composition	melting point (experimental) [°C]
Ti0.52Cr0.48 (bcc, congruent melting of solid solution)	1410
BeCl2 (α)	421
Cs (bcc)	29
Na (cubic)	97.5